Measured properties

Researchers measured Nb2C and found that its Vickers hardness is 2123 kgf/mm².
When Bi2Te2Se (kawazulite, 50 g load, natural mineral) is measured, the Vickers hardness is 100 kgf/mm².
Researchers measured VN and found that its Vickers hardness is 1560 kgf/mm².
When Ta (polycrystal, arc-melted ingot, as cast, 293 K) is measured, the Vickers hardness is 89 kgf/mm².
Researchers measured CaWO4 (I41/a, ceramic, scheelite, 88.9% dense, microcracked, solid-state powder sintered at 1300 C) and found that its Vickers hardness is 192 kgf/mm².
Researchers measured WC (hexagonal WC type, 1073 K) and found that its Vickers hardness is 1400 kgf/mm².
When TiO2 (HV0.2, 0.2 kgf load) is measured, the Vickers hardness is 1000 kgf/mm².
Researchers measured SiC (ceramic, sintered SiC, HV 0.2 load, 295 K) and found that its Vickers hardness is 2840 kgf/mm².
Researchers measured Tl6CuAs16S40 (imhofite) and found that its Vickers hardness is 38 kgf/mm².
When NiAs (niccolite, natural mineral, 100 g load, isotropic sections) is measured, the Vickers hardness is 446 kgf/mm².
When Gd (298 K) is measured, the Vickers hardness is 66 kgf/mm².
When Cu (polycrystal, bulk metallurgical metal) is measured, the Vickers hardness is 40 kgf/mm².